Experimental results

Mo2C (orthorhombic) by measurement -> unit cell b = 6.004 Å, c = 5.199 Å
TiC0.83 (disordered cubic) by measurement -> unit cell a = 4.326 Å
BaBe2(PO4)2 (P6/mmm, minjiangite) by measurement -> unit cell a = 5.029 Å, c = 7.466 Å
Ca10(PO4)6(OH)0.5O0.75 (apatite, approximate composition, about three-quarters dehydroxylated) by measurement -> unit cell a = 9.402 Å, c = 6.888 Å
SiO2 (nonasil (NON), porosil framework, may contain organic template) by measurement -> unit cell a = 22.2 Å, b = 15.1 Å, c = 13.6 Å
Cu2Ge0.75Sn0.25Se3 (I-42d, chalcopyrite) by measurement -> unit cell a = 5.6 Å, c = 11.08 Å
MoSi2 (I4/mmm, MoSi2 type (C11b)) by measurement -> unit cell a = 3.21 Å, c = 7.88 Å
Ba3Sn2P4 by measurement -> unit cell a = 7.886 Å, b = 19.278 Å, c = 7.869 Å